Experiments find that Sr(NO3)2 (powder, cubic, 298 K) has a unit cell of a = 7.78 Å. Experiment gives Fe2F5(H2O)2 (inverse weberite, 298 K) a unit cell of b = 10.862 Å. Experiments find that ThS2 (PbCl2 type) has a unit cell of a = 4.26 Å, b = 7.25 Å, c = 8.6 Å. Experiment gives YbPt2 (Fd-3m, MgCu2 type (C15)) a unit cell of a = 7.546 Å. Experiments find that Na2BaMnTiB2Si6O20 (P6/m, tienshanite) has a unit cell of a = 16.772 Å, c = 10.434 Å. Experiments find that AlP has a unit cell of a = 5.458 Å. Experiments find that ErCo1.8Ga1.2 (P63/mmc, CeNi3 type) has a unit cell of a = 5.1 Å, c = 16.26 Å. Experiments find that Sc2(SO4)3 (R-3, powder, rhombohedral, hexagonal axes) has a unit cell of a = 8.67 Å. Experiment gives Pb2Sb2S5 (monoclinic) a unit cell of a = 16.16 Å. Experiments find that NbB2 (P6/mmm, AlB2 type) has a unit cell of a = 3.086 Å, c = 3.306 Å. Experiment gives NiTi (B19′ martensite) a unit cell of a = 4.646 Å, b = 4.108 Å, c = 2.898 Å. Experiments find that KFe11O17 (P63/mmc, KFe11O17 type) has a unit cell of a = 5.927 Å, c = 23.73 Å. Experiments find that Ag0.167TiS2 (P-3m1, powder, stage I, 1323 K) has a unit cell of a = 3.481 Å, c = 6.256 Å. Experiments find that Cu3SbS3.25 (tetrahedrite) has a unit cell of a = 10.34 Å. Experiments find that TiO2 (I41/amd, film, anatase, film on SrTiO3 crystallised at 600 C) has a unit cell of c = 9.54 Å. Experiment gives UO2(OH)2 (β, monoclinic description of the orthorhombic cell, 294 K) a unit cell of a = 5.879 Å, b = 5.644 Å, c = 6.287 Å. Experiments find that Na5.09K0.64Ca1.52Mg0.02Sr0.02Ba0.01Al9.27Fe0.03Si38.82O96(H2O)29.22 (mordenite, natural hydrated mineral, analysed composition) has a unit cell of a = 18.115 Å, b = 20.505 Å, c = 7.523 Å. Experiment gives Sr2ScO3CoP (powder) a unit cell of a = 4.02 Å, c = 15.412 Å. Experiment gives GdIn (Pm-3m, CsCl type) a unit cell of a = 3.83 Å. Experiment gives K4Sn2Se6 (triclinic) a unit cell of b = 7.609 Å. Experiments find that CoK2(PO3)4 has a unit cell of a = 11.127 Å, b = 12.579 Å, c = 7.636 Å. Experiment gives Nb2C (hexagonal) a unit cell of a = 3.127 Å, c = 4.972 Å. Experiment gives YGe2 (I41/amd, powder, ThSi2 type) a unit cell of a = 4.064 Å, c = 13.669 Å. Experiment gives K68Na13Ca36Ba1.5(AlO2)152(SiO2)520(H2O)700 (paulingite) a unit cell of a = 35.093 Å. Experiment gives EuBr3 (PuBr3 type) a unit cell of a = 4.019 Å. Experiment gives AgMg (Pm-3m, CsCl type (B2)) a unit cell of a = 3.287 Å. Experiment gives La (α, hexagonal ABAC, 293 K) a unit cell of a = 3.77 Å, c = 12.131 Å. Experiment gives PdGe (MnP type) a unit cell of a = 6.259 Å, b = 5.782 Å, c = 3.481 Å. Experiments find that Ag2Se (orthorhombic, 423 K) has a unit cell of a = 4.354 Å, b = 7.068 Å, c = 7.869 Å. Experiments find that Na7Th6F31 (R-3, rhombohedral, hexagonal axes) has a unit cell of a = 14.96 Å, c = 9.912 Å. Experiment gives Tl2Ba2Ca2Cu3O10 (I4/mmm) a unit cell of a = 3.85 Å, b = 3.85 Å, c = 35.88 Å. Experiments find that (Li(NH3)4)4Sn4(NH3)4 (I2/a setting) has a unit cell of a = 16.272 Å, b = 10.59 Å, c = 20.699 Å.